Values from experiment

compound	unit cell (lab-measured)
Nb2N (β, hexagonal, nitrogen-rich form)	a = 3.056 Å, c = 4.995 Å
K3HW2O4F6	a = 15.14 Å, b = 11.88 Å, c = 8.34 Å